{"formula": "PdF2 (tetragonal, 298 K)", "source": "measured", "density [g/cm³]": 5.76}
{"formula": "SiO2 (tridymite, from specific gravity)", "source": "measured", "density [g/cm³]": 2.26}
{"formula": "PbO (β)", "source": "measured", "density [g/cm³]": 9.45}
{"formula": "Ti (hexagonal)", "source": "measured", "density [g/cm³]": 4.5}